Measurements on Sc (P63/mmc, hcp, 298 K) yield a unit cell of a = 3.31 Å, c = 5.26 Å.
Measurements on Ag2CdGeS4 (orthorhombic) yield a unit cell of a = 8.034 Å.